{"formula": "Na6Mg(SO4)4 (vanthoffite)", "source": "experimental", "density [g/cm³]": 2.673}
{"formula": "C (Fd-3m, diamond, specific gravity of mineral)", "source": "experimental", "density [g/cm³]": 3.5}
{"formula": "ZrSiO4 (I41/amd, zircon, natural mineral, specific gravity)", "source": "experimental", "density [g/cm³]": 4.68}
{"formula": "U (β, 1045 K)", "source": "experimental", "density [g/cm³]": 18.07}